formula & method & unit cell \\
\hline
CdAl2S4 (tI14 defect sphalerite superstructure) & experiment & a = 5.56 Å, c = 10.32 Å \\
Fe2TiO4 (Fd-3m, ulvospinel, inverse spinel, approximate) & experiment & a = 8.5 Å \\
Ba4Dy6Si6O24(OH)2 (apatite, hydrothermally synthesized) & experiment & a = 9.66 Å, c = 6.95 Å \\
NbSb & experiment & a = 4.27 Å, c = 5.447 Å \\
CuSnF6 (R-3, LiSbF6 type) & experiment & a = 5.13 Å, c = 13.82 Å \\
CsNH2 (Pm-3m, CsCl type, high-temperature form, 323 K) & experiment & a = 4.063 Å \\
NaClO4 (H0_5 type, cubic, 618 K) & experiment & a = 7.17 Å \\
La0.95Ba0.05Mn0.95Ti0.05O3 (orthorhombic perovskite, 293 K) & experiment & a = 5.682 Å, b = 7.738 Å, c = 5.56 Å \\
DyFe2B2 (I4/mmm, ThCr2Si2 type, 298 K) & experiment & a = 3.537 Å, c = 9.441 Å \\
Th7Fe3 (Fe3Th7 type) & experiment & a = 9.85 Å, c = 6.15 Å \\
MgTiO3 (R-3, powder, ilmenite) & experiment & a = 5.053 Å, c = 13.89 Å \\
Pb182Ag45Cu20As117S390 (lengenbachite, Q and H components, misfit layer structure) & experiment & a = 36.89 Å \\
HfC0.99 (Fm-3m, fcc (B1), carbon-rich phase boundary) & experiment & a = 4.64 Å \\
W2B (tI12) & experiment & a = 5.56 Å \\
Na2TbO3 (β, hexagonal) & experiment & a = 3.35 Å, c = 16.41 Å \\
Ca5(AsO3OH)2(AsO4)2(H2O)9 (guerinite) & experiment & a = 17.63 Å, b = 6.734 Å, c = 23.47 Å \\
NaSb(OH)6 (P42/n, tetragonal) & experiment & a = 8.01 Å, c = 7.88 Å \\
La5Ge3 (P63/mcm, hexagonal) & experiment & a = 8.96 Å, c = 6.8 Å \\
Fe2Mo6S8 (triclinic, 300 K) & experiment & a = 6.502 Å, b = 6.466 Å, c = 6.481 Å \\
Os (P63/mmc, hcp, 298 K) & experiment & a = 2.72 Å \\
Al0.64In0.36N (P63mc, film, wurtzite) & experiment & a = 3.24 Å, c = 5.25 Å \\
SmBr3 (PuBr3 type) & experiment & a = 4.04 Å, b = 12.65 Å, c = 9.08 Å \\
Li3Hg (Fm-3m, Li3Bi type, cubic) & experiment & a = 6.548 Å \\
Mn4Er6Si6O24(OH)2 (apatite, hydrothermally synthesized) & experiment & a = 9.28 Å, c = 6.63 Å \\